- ZnO (film, Ga-doped, sputtered, optical transmittance, 298 K): optical gap (experimental) 3.4 eV
- Lu2O3 (approximate value, optical): optical gap (experimental) 5.5 eV
- CdTe (film, electrodeposited at 1370 mV, CdCl2 treated, UV-Vis absorption, 298 K): optical gap (experimental) 1.5 eV
- SnO2 (direct forbidden, light polarised perpendicular to c, in the basal plane): optical gap (experimental) 3.6 eV
- Sm2CuO4: optical gap (experimental) 1.2 eV
- Bi1.04Cu1.05Se0.99Cl0.01O (diffuse reflectance): optical gap (experimental) 0.8 eV
- K6Sb12O18(SbSe3)2 (cetineite, photoconductivity onset, 298 K): optical gap (experimental) 2.1 eV
- Ti0.94Co0.06O2 (film, sol-gel film on glass annealed at 500 C, mixed anatase and brookite, UV-visible-NIR spectroscopy): optical gap (experimental) 3.0 eV
- AgGaGeS4 (photon energy at absorption coefficient 300 cm-1, optical absorption edge, 100 K): optical gap (experimental) 3.0 eV
- BiSeI (light polarised E perpendicular to c): optical gap (experimental) 1.3 eV
- EuO (Fm-3m, rock salt, 4f-5d absorption edge): optical gap (experimental) 1.1 eV
- ZnO (P63mc, wurtzite, approximate absorption onset): optical gap (experimental) 3.4 eV
- SnO2 (film, 6e+20 carriers per cm³, Sb-doped, spray pyrolysis film): optical gap (experimental) 3.8 eV
- Sr3(VO4)2 (rhombohedral, fundamental absorption boundary, optical absorption): optical gap (experimental) 3.9 eV
- BiTeI (absorption, 295 K): optical gap (experimental) 0.4 eV
- CdS (film, polycrystalline, chemical bath deposited, annealed in N2, UV-visible transmission): optical gap (experimental) 2.3 eV